Values from experiment

formula & method & bond length [Å] \\
\hline
KF (NaCl type, for K-F) & experiment & 2.7 \\
CeAs (six-coordinate structure, for Ce-As) & experiment & 3 \\